Reported measurements

Experiments find that Sr0.45Ca0.45La0.1TiO3 (850 K) has a thermal conductivity of 3.7 W/(m K). Experiments find that Nb2N (zero porosity, 293 K) has a thermal conductivity of 8.37 W/(m K). Experiment gives Pt (smoothed fit to data, 2000 K) a thermal conductivity of 101.04 W/(m K). Experiment gives BeO (highest-purity specimen, 100 K) a thermal conductivity of 1490 W/(m K). Experiments find that Cu (polycrystal, oxygen-free copper, 298 K) has a thermal conductivity of 391 W/(m K). Experiment gives Al2O3 (ceramic, about 95% dense (3800 kg/m3), 293 K) a thermal conductivity of 29 W/(m K). Experiments find that Zn (373 K) has a thermal conductivity of 117 W/(m K). Experiment gives Ag (at 0 or 20 C) a thermal conductivity of 418 W/(m K). Experiments find that SiC (ceramic, 2 wt% Be2C additive, 2% porosity, 298 K) has a thermal conductivity of 260 W/(m K). Experiment gives Pt (103 K) a thermal conductivity of 78 W/(m K). Experiments find that LiIO3 (along c, 300 K) has a thermal conductivity of 0.65 W/(m K). Experiments find that Si (cubic, 500 K) has a thermal conductivity of 73.6 W/(m K). Experiment gives TaB2 a thermal conductivity of 13.8 W/(m K). Experiments find that Bi2S2.52Se0.29Cl0.19 (polycrystal, lattice part, 298 K) has a thermal conductivity of 0.5235 W/(m K). Experiments find that Ba8Au5.3Ge40.7 (Pm-3n, type I clathrate, p-type) has a thermal conductivity of 1 W/(m K). Experiment gives U (orthorhombic, 298 K) a thermal conductivity of 27.6 W/(m K). Experiment gives CaSO4 (polycrystal, anhydrite, average over crystal orientations, 298 K) a thermal conductivity of 4.76 W/(m K). Experiment gives U (polycrystal, 573 K) a thermal conductivity of 31 W/(m K). Experiments find that Ag (173 K) has a thermal conductivity of 431 W/(m K). Experiments find that CaCO3 (calcite, along c, 473 K) has a thermal conductivity of 2.55 W/(m K). Experiment gives BeO (highest-purity specimen, 1200 K) a thermal conductivity of 33 W/(m K). Experiment gives PbTe0.996I0.004 (polycrystal, lattice part, n-type, sintered with mixed grain sizes, approximate, 600 K) a thermal conductivity of 0.4 W/(m K). Experiment gives WSi2 (tetragonal) a thermal conductivity of 45 W/(m K). Experiments find that Ta (Im-3m, bcc, 293 K) has a thermal conductivity of 54.428 W/(m K).